- Fe2SiO4 (fayalite, specific gravity): density (measured) 4.39 g/cm³
- Ni2MnGa (Fm-3m, powder, L21, X-ray density from cell 5.825 A): density (measured) 8.13 g/cm³
- KAlSi3O8 (orthoclase): density (measured) 2.55 g/cm³
- Pt0.6969Ir0.3031 (composition converted from weight percent): density (measured) 21.7 g/cm³